Values from experiment

Ca3Be2(OH)2Si3O10 (aminoffite, 298 K) | lab-measured | density 2.94 g/cm³
NaAlSi3O8 (albite, approximate mean value, natural mineral) | lab-measured | density 2.6 g/cm³